Q: What unit cell has been measured for YOF (α, tetragonal)?
A: a = 3.918 Å, c = 5.442 Å.

Q: What unit cell has been measured for Mn0.89Cu0.11CoGe (P63/mmc, polycrystal, hexagonal Ni2In type, melt-spun ribbon, annealed 800 C 1 h, 298 K)?
A: a = 4.08 Å, c = 5.327 Å.

Task: give the experimental result for Na3Ca3AlP4 (hexagonal, 200 K).
Answer: unit cell a = 9.165 Å, c = 7.027 Å

Q: What unit cell has been measured for ZrSe2 (P-3m1, CdI2 type)?
A: a = 3.772 Å, c = 6.128 Å.

Task: give the experimental result for (NH4)5P3O10(H2O)2.
Answer: unit cell a = 16.643 Å, b = 6.719 Å, c = 13.643 Å

Task: give the experimental result for Ru2MnGa (Fm-3m, L21, 298 K).
Answer: unit cell a = 5.992 Å

Q: What unit cell has been measured for MnCl2(H2O)4 (monoclinic, 298 K)?
A: a = 11.186 Å, b = 9.513 Å, c = 6.186 Å.

Q: What unit cell has been measured for KMg3AlSi3O10F2 (fluor-phlogopite 1M, 298 K)?
A: a = 5.299 Å, b = 9.188 Å, c = 10.135 Å.

Task: give the experimental result for HoTc2 (P63/mmc, MgZn2 type (C14)).
Answer: unit cell a = 5.353 Å, c = 8.813 Å

Q: What unit cell has been measured for Ta (Im-3m, bcc)?
A: a = 3.304 Å.

Q: What unit cell has been measured for Fe0.918O (Fm-3m, rock-salt)?
A: a = 4.285 Å.

Task: give the experimental result for Pb10(PO4)6Cl2 (P63/m, apatite).
Answer: unit cell a = 9.977 Å